{"formula": "Cu (523 K)", "source": "measured", "elastic constant C44 [GPa]": 69}
{"formula": "Au (300 K)", "source": "measured", "elastic constant C44 [GPa]": 42}
{"formula": "RbCl (Fm-3m, rock salt)", "source": "measured", "elastic constant C44 [GPa]": 4.7}
{"formula": "RbBr (140 K)", "source": "measured", "elastic constant C44 [GPa]": 3.9}
{"formula": "SrTiO3 (cubic, 298 K)", "source": "measured", "elastic constant C44 [GPa]": 122}
{"formula": "Cr (Im-3m, bcc)", "source": "measured", "elastic constant C44 [GPa]": 100}
{"formula": "Fe (Im-3m, α, adiabatic, 300 K)", "source": "measured", "elastic constant C44 [GPa]": 118}
{"formula": "Cu0.9541Zn0.0459 (298 K)", "source": "measured", "elastic constant C44 [GPa]": 74}
{"formula": "NaF (4 K)", "source": "measured", "elastic constant C44 [GPa]": 29}
{"formula": "Mg0.8Fe0.2SiO3 (orthorhombic pyroxene, 298 K)", "source": "measured", "elastic constant C44 [GPa]": 82}
{"formula": "Mg2SiO4 (Fd-3m, γ, spinel type (ringwoodite))", "source": "measured", "elastic constant C44 [GPa]": 126}
{"formula": "Ni (zero magnetic field, 298 K)", "source": "measured", "elastic constant C44 [GPa]": 122}